Values from experiment

Experiments find that CsHSeO4 (mean, O coordinated by two metal atoms, not H-bonded, for Se-O) has a bond length of 1.602 Å. Experiment gives BaMnO3 (P63/mmc, hexagonal, high-temperature, four-formula cell, shorter of two distances, for Ba-O) a bond length of 2.83 Å. Experiment gives (NH4)4P4O12 (Cmce, P(1)-O(1), unshared oxygen, for P-O) a bond length of 1.48 Å. Experiment gives AgO (P21/c, monoclinic, collinear Ag(I)-O bonds, for Ag-O) a bond length of 2.18 Å. Experiment gives SiO2 (low quartz, mean Si-O distance, uncorrected for thermal motion, for Si-O, 843 K) a bond length of 1.598 Å. Experiments find that GeO2 (rutile type, four of the six M-X bonds, for Ge-O) has a bond length of 1.874 Å. Experiments find that Cu (fcc, for Cu-Cu, 298 K) has a bond length of 2.55 Å. Experiments find that YRh4B4 (P42/nmc, CeCo4B4 type, shortest metal-metal distance, for Rh-Rh) has a bond length of 2.64 Å. Experiments find that Na2Cr2O7(H2O)2 (P21, shortest Na-O distance, Na(3)-O(11), for Na-O) has a bond length of 2.315 Å. Experiment gives UN (Fm-3m, NaCl type, for U-N) a bond length of 2.44 Å. Experiments find that Fe(OH)TeO3(H2O) (sonoraite, shortest Te-O distance, Te(1) site, for Te-O) has a bond length of 1.89 Å. Experiment gives Al4.8Si1.2O9.6 (Pbam, 2/1-mullite, tetrahedral T-O1, mixed Al/Si site, average structure, for (Al,Si)-O) a bond length of 1.7102 Å. Experiment gives Cu(NH3)4(CuI2)2 (P-1, Cu(I) site, shortest of four distances, for Cu-I) a bond length of 2.575 Å. Experiments find that K2MnF5(H2O) (P21/m, shortest of three Mn-F distances in distorted octahedron, for Mn-F) has a bond length of 1.821 Å. Experiments find that ClNO (solid, for N-O, 153 K) has a bond length of 1.05 Å. Experiments find that Mn9(OH)9(H2O)2(AsO3)(AsO4)2 (Pnma, synadelphite, As(III) site, for As-O) has a bond length of 1.76 Å. Experiment gives CrB (Cmcm, orthorhombic, CrB type, for Cr-B) a bond length of 2.19 Å. Experiments find that Er (hexagonal, to closest atom out of basal plane, for Er-Er) has a bond length of 3.47 Å. Experiment gives KIO3 (R3m, rhombohedrally distorted perovskite, for I-O, 298 K) a bond length of 1.8 Å. Experiment gives Eu2O3 (Ia-3, bixbyite, for Eu-O) a bond length of 2.329 Å. Experiments find that DyNiC2 (Amm2, CeNiC2 type, for C-C) has a bond length of 1.37 Å. Experiment gives Mg3TeO6 (R-3, Te(1) site, for Te-O) a bond length of 1.914 Å. Experiment gives I0.33NbSe4 (short bond in Nb chain, for Nb-Nb) a bond length of 3.06 Å. Experiment gives S(SCN)2 (for S-S) a bond length of 2.12 Å.